Values from experiment

PbMoO4 (wulfenite, 298.15 K) by measurement -> formation enthalpy -1050 kJ/mol
SiC (P63mc, 6H, 298 K) by measurement -> formation enthalpy -72 kJ/mol